UAl8Cu4 (I4/mmm, CeMn4Al8 type, for Cu-Cu) was studied experimentally, and its bond length equals 2.552 Å.